## Na2SiO3 (Cmc21, orthorhombic)
Experimental results
heat of fusion: 52 kJ/mol

## MnCl2 (R-3m)
Experimental results
heat of fusion: 38 kJ/mol

## Ba
Experimental results
heat of fusion: 7.5 kJ/mol

## I2
Experimental results
heat of fusion: 16 kJ/mol

## BrF3 (solid)
Experimental results
heat of fusion: 12 kJ/mol

## HI (tetragonal)
Experimental results
heat of fusion: 2.9 kJ/mol

## Ca (bcc)
Experimental results
heat of fusion: 8.5 kJ/mol

## SnTe
Experimental results
heat of fusion: 45 kJ/mol